compound	magnetic order (measured)
RbEuFe4As4 (P4/mmm, 1144 type, helical, Eu2+ sublattice)	antiferromagnetic